[measured] Be (enthalpy of atomization at 25 C, 298 K): cohesive energy = 322 kJ/mol
[measured] Mg (standard atomisation enthalpy): cohesive energy = 150 kJ/mol
[measured] Tc (hcp, standard enthalpy of atomisation, 298 K): cohesive energy = 678 kJ/mol
[measured] Si (heat of sublimation): cohesive energy = 455.6 kJ/mol
[measured] Cu (atomisation enthalpy at 25 C, 298 K): cohesive energy = 337.4 kJ/mol
[measured] Rb (standard enthalpy of atomization, 298 K): cohesive energy = 82 kJ/mol
[measured] Os (P63/mmc, hcp, standard enthalpy of atomization, 298 K): cohesive energy = 787 kJ/mol
[measured] K (enthalpy of atomization from standard state, 298 K): cohesive energy = 89 kJ/mol
[measured] Li (standard sublimation enthalpy to gaseous atoms): cohesive energy = 161 kJ/mol
[measured] Mo (standard enthalpy of atomisation at 298 K, 298 K): cohesive energy = 658 kJ/mol
[measured] B (sublimation enthalpy at 298 K, 298 K): cohesive energy = 577.8 kJ/mol
[measured] Po (atomization enthalpy at 0 K, 0 K): cohesive energy = 145 kJ/mol
[measured] Ba (standard enthalpy of atomisation): cohesive energy = 176 kJ/mol
[measured] Be (enthalpy of atomisation at 298.15 K, 298 K): cohesive energy = 324.3 kJ/mol
[measured] LiF (standard enthalpy of atomisation at 298 K, 298 K): cohesive energy = 854.33 kJ/mol
[measured] B (0 K): cohesive energy = 566 kJ/mol
[measured] Ag (enthalpy of atomisation): cohesive energy = 284.1 kJ/mol
[measured] Ge (standard enthalpy of atomization): cohesive energy = 376 kJ/mol
[measured] LaSe (extrapolated to 0 K from high temperature, 0 K): cohesive energy = 1062 kJ/mol
[measured] Pr (atomisation enthalpy at 298 K, 298 K): cohesive energy = 356 kJ/mol
[measured] Ag (sublimation enthalpy at 298.15 K, 298 K): cohesive energy = 285 kJ/mol
[measured] Ni (enthalpy of atomization): cohesive energy = 430 kJ/mol
[measured] Ti (enthalpy of atomization): cohesive energy = 473 kJ/mol
[measured] Mg (atomisation enthalpy at 298 K, 298.15 K): cohesive energy = 147.7 kJ/mol
[measured] Cd (sublimation enthalpy to atoms at 298 K, 298 K): cohesive energy = 111.8 kJ/mol
[measured] GaP: cohesive energy = 711 kJ/mol
[measured] Sc (standard sublimation enthalpy, 298 K): cohesive energy = 377.8 kJ/mol
[measured] Pd (sublimation enthalpy): cohesive energy = 381 kJ/mol
[measured] Ag (standard sublimation enthalpy to atoms): cohesive energy = 285 kJ/mol
[measured] Bi2O3 (standard enthalpy of atomisation, 298 K): cohesive energy = 1735.6 kJ/mol
[measured] Ni (standard atomization enthalpy): cohesive energy = 431 kJ/mol
[measured] Na (enthalpy of atomization from standard state, 298 K): cohesive energy = 107 kJ/mol